Measured properties

V3Ir (Pm-3n, A15) by measurement -> Debye temperature 460 K